Laboratory data

In the laboratory, Pb (150 K) shows a resistivity of 9.9 μΩ cm.

According to lab measurements, Ni (78.2 K) has a resistivity of 0.51 μΩ cm.

According to lab measurements, SbSn (298 K) has a resistivity of 28 μΩ cm.

In the laboratory, Zn (673 K) shows a resistivity of 16 μΩ cm.

In the laboratory, Ti0.1Zr0.4Nb0.5 (normal state, cold-worked and annealed at 700 C, 293 K) shows a resistivity of 53 μΩ cm.

In the laboratory, Ti0.971Sn0.029 (polycrystal, quenched from 1300 C, 77.3 K) shows a resistivity of 57 μΩ cm.

In the laboratory, YBa2Cu3O7 (ab-plane, normal state, in the basal plane, 300 K) shows a resistivity of 110 μΩ cm.

According to lab measurements, YBa2Cu3O7 (average of a and b directions, in the basal plane, 100 K) has a resistivity of 50 μΩ cm.

According to lab measurements, Pd (273 K) has a resistivity of 9.8 μΩ cm.

According to lab measurements, Al (cubic, purest metal, from measured resistivity-temperature coefficient product, 273 K) has a resistivity of 2.5 μΩ cm.

In the laboratory, Hg (α, rhombohedral, along c, 227.6 K) shows a resistivity of 18 μΩ cm.

According to lab measurements, HfN (cubic) has a resistivity of 32 μΩ cm.